Experimental results

composition, source, work function [eV]
Fe, measured, 4.47